compound & method & unit cell \\
\hline
La6In3.33Se14 (hexagonal Ce6Al3.33S14 type) & experiment & a = 10.5 Å, c = 6.5 Å \\
AmF3 & experiment & a = 7.04 Å, c = 7.22 Å \\
Zn4(BO2)6S (sodalite, cubic) & experiment & a = 7.63 Å \\
CuSO4(H2O)5 (chalcanthite) & experiment & a = 6.1 Å, b = 10.72 Å, c = 5.95 Å \\